Values from experiment

In the laboratory, Fe80B20 (amorphous) shows a Young's modulus of 170 GPa.

According to lab measurements, Ir (fcc) has a Young's modulus of 524 GPa.

According to lab measurements, Cu50Zr50 (amorphous, metallic glass) has a Young's modulus of 84 GPa.

According to lab measurements, Cu (whisker, initial modulus, along [100]) has a Young's modulus of 60 GPa.

In the laboratory, Fe (along [110]) shows a Young's modulus of 219 GPa.

According to lab measurements, Si (substrate beam) has a Young's modulus of 162.8 GPa.

In the laboratory, AlN (hexagonal) shows a Young's modulus of 318 GPa.

According to lab measurements, ZrO2 (ceramic, density 5600 kg/m3) has a Young's modulus of 240 GPa.

According to lab measurements, SiO2 (quartz, 298 K) has a Young's modulus of 99.7 GPa.

In the laboratory, NaAlSi3O8 (Na-feldspar) shows a Young's modulus of 71.3 GPa.

In the laboratory, (ZrO2)0.92(Y2O3)0.08 (ceramic, cubic, extrapolated to zero porosity, linear fit, 298 K) shows a Young's modulus of 229.85 GPa.

In the laboratory, W (293 K) shows a Young's modulus of 384 GPa.

According to lab measurements, C (Fd-3m, diamond, along [100]) has a Young's modulus of 1050 GPa.

In the laboratory, AlSb (F-43m, zincblende, isotropic polycrystal average) shows a Young's modulus of 79.4 GPa.

According to lab measurements, GeO2 (amorphous, vitreous, 298 K) has a Young's modulus of 43.3 GPa.

In the laboratory, Al2O3 (R-3c, (11-20) face, α, (11-20) oriented sample) shows a Young's modulus of 420 GPa.